Al0.77Ti0.23O1.615 (amorphous, film, metal ratio given, oxygen content from full oxidation) by measurement -> optical gap 3.86 eV
Bi2W2O9 (direct transition assumed, diffuse reflectance Tauc plot) by measurement -> optical gap 2.76 eV
SnO2 (film, cassiterite, direct-transition plot, CVD film deposited at 400 C on quartz, optical absorption Tauc plot) by measurement -> optical gap 3.95 eV
SbTeI (E perpendicular to c, in the basal plane) by measurement -> optical gap 1.28 eV